LaNiPO has a band gap of 0 eV. It is a metal.

With a band gap of about 1.0 eV, yttrium phosphide (YP) is a semiconductor.